Values from experiment

Pb (75 K) | lab-measured | resistivity 4.6 μΩ cm
LaB4 (approximate, uncertainty ±12, 298 K) | lab-measured | resistivity 24 μΩ cm
YBa2Cu3O7 (approximate; oxygen content 7-delta, in the basal plane, 100 K) | lab-measured | resistivity 200 μΩ cm
Pd2Si (film, typical value for thermally formed silicide) | lab-measured | resistivity 25 μΩ cm
Ni | lab-measured | resistivity 6.8493 μΩ cm
TiNbAlC (300 K) | lab-measured | resistivity 78 μΩ cm
K (conductivity, 328 K) | lab-measured | resistivity 8.4 μΩ cm
La (293 K) | lab-measured | resistivity 62 μΩ cm
Pd (293 K) | lab-measured | resistivity 10.54 μΩ cm
Al (film, sputtered film, 100 nm thick, 300 K) | lab-measured | resistivity 5.5 μΩ cm
Ti3GeC2 (312 MAX phase, 300 K) | lab-measured | resistivity 28 μΩ cm
Pt0.779Rh0.221 (polycrystal, annealed wire, 77 K) | lab-measured | resistivity 12.8 μΩ cm
NbC0.709 (ceramic, pressed and sintered powder, 298 K) | lab-measured | resistivity 171.7 μΩ cm
MoB (β, rhombic) | lab-measured | resistivity 25 μΩ cm
Mg (printed as conductivity, 273 K) | lab-measured | resistivity 4 μΩ cm
Pt (ideal, residual resistivity subtracted, 273 K) | lab-measured | resistivity 9.59 μΩ cm